Laboratory data

In the laboratory, Cu3.71Ba4Ge2Te9 (orthorhombic) shows a band gap of 1.0 eV.
In the laboratory, AgBr (Fm-3m, NaCl structure, indirect) shows a band gap of 2.7 eV.
In the laboratory, Tl6SI4 shows a band gap of 2.1 eV.
According to lab measurements, GaAs (direct, Varshni fit extrapolated to 0 K, photoreflectance, 0 K) has a band gap of 1.51 eV.
In the laboratory, MgSiO3 (enstatite, normal-incidence specular reflectance, 300 K) shows a band gap of 8.8 eV.
According to lab measurements, B6P (rhombohedral, indirect, 300 K) has a band gap of 3.3 eV.
In the laboratory, Al2Se3 (wurtzite, 298 K) shows a band gap of 3.1 eV.
According to lab measurements, Ga0.514In0.486P (film, direct, disordered, uncorrected PL peak energy, photoluminescence peak, 298 K) has a band gap of 1.9 eV.
According to lab measurements, GaAs (zincblende, direct) has a band gap of 1.52 eV.
According to lab measurements, Cs3Sb (p-type photocathode) has a band gap of 1.6 eV.
According to lab measurements, YN has a band gap of 1.5 eV.
In the laboratory, Ga2Se3 shows a band gap of 1.9 eV.
In the laboratory, CdTe (F-43m, zincblende, direct, 0 K) shows a band gap of 1.6 eV.
In the laboratory, ZnSb (0 K) shows a band gap of 0.6 eV.
In the laboratory, GaAs (extrapolated to 0 K from fit of gap against temperature, 0 K) shows a band gap of 1.52 eV.
According to lab measurements, WO3 (bulk) has a band gap of 2.6 eV.
In the laboratory, SnO2 (P42/mnm, film, rutile, direct, dipole-forbidden, ellipsometry, 298 K) shows a band gap of 3.6 eV.
According to lab measurements, MoSe2 (P63/mmc, indirect, bulk, approximate) has a band gap of 1.1 eV.
In the laboratory, Ga2Se3 (β, electrical, 300 K) shows a band gap of 1.98 eV.
According to lab measurements, InAs (F-43m, sphalerite, direct, 300 K) has a band gap of 0.36 eV.
According to lab measurements, KCl (Fm-3m, rocksalt, direct, Γ15(3/2)-Γ1 interband threshold, optical absorption, 80 K) has a band gap of 8.6 eV.
In the laboratory, Ga0.5In0.5P (film, random alloy, pseudomorphic on GaAs, approximate) shows a band gap of 1.99 eV.
In the laboratory, Bi2O3 shows a band gap of 2.8 eV.
According to lab measurements, Li2Mg2Si2S6 has a band gap of 3.24 eV.
According to lab measurements, KInSnSe4 (β, monoclinic) has a band gap of 1.8 eV.
According to lab measurements, B (298 K) has a band gap of 1.53 eV.
According to lab measurements, BaO (direct, at X, 2 K) has a band gap of 3.98 eV.
In the laboratory, Se (amorphous) shows a band gap of 2.22 eV.
According to lab measurements, Tm2O3 (film, single-crystal epitaxial film on Si(001)) has a band gap of 5.76 eV.
In the laboratory, Ca14GaAs11 (tetragonal) shows a band gap of 1.49 eV.
According to lab measurements, GaN (P63mc, wurtzite, 300 K) has a band gap of 3.5 eV.
In the laboratory, CuInTe2 shows a band gap of 0.98 eV.